{"formula": "Pb3(CO3)2(OH)2 (P31m, at 589 nm, hydrocerussite, in the basal plane)", "source": "measured", "refractive index": 2.09}
{"formula": "AlSb (at 10000 nm, 300 K)", "source": "measured", "refractive index": 3.1}
{"formula": "Ti (film, at 546 nm)", "source": "measured", "refractive index": 2.53}
{"formula": "Ca2MgSi2O7 (P-421m, at 589 nm, akermanite, along c)", "source": "measured", "refractive index": 1.638}
{"formula": "La3Ga5SiO14 (at 589 nm, langasite, along c, 298 K)", "source": "measured", "refractive index": 1.921}
{"formula": "Cu3(CO3)2(OH)2 (P21/c, at 589 nm, azurite, least principal value)", "source": "measured", "refractive index": 1.73}
{"formula": "MgCl2 (at 589 nm, hexagonal, least principal value)", "source": "measured", "refractive index": 1.59}
{"formula": "LiTaO3 (at 633 nm, rhombohedral, 3m, along c)", "source": "measured", "refractive index": 2.18}
{"formula": "Bi2O3 (film, at 600 nm)", "source": "measured", "refractive index": 2.7}
{"formula": "AgGaSe2 (I-42d, at 10000 nm, in the basal plane)", "source": "measured", "refractive index": 2.5939}
{"formula": "K1.65(NH4)0.35SO4 (at 589 nm, arcanite, natural taylorite, approximate composition, greatest principal value)", "source": "measured", "refractive index": 1.5062}
{"formula": "SiC (P63mc, at 589.5 nm, wurtzite)", "source": "measured", "refractive index": 2.65}
{"formula": "CaF2 (polycrystal, at 546 nm, hot-pressed, 99.998% dense, 297 K)", "source": "measured", "refractive index": 1.4349}
{"formula": "Al(OH)3 (at 589 nm, gibbsite, single value for anisotropic crystal)", "source": "measured", "refractive index": 1.58}
{"formula": "MgAl2O4 (Fd-3m, at 589 nm, spinel, natural mineral, 0 at.% Fe ratio)", "source": "measured", "refractive index": 1.719}
{"formula": "K2CuCl4(H2O)2 (P42/mnm, at 589 nm, mitscherlichite, artificial material, in the basal plane)", "source": "measured", "refractive index": 1.6365}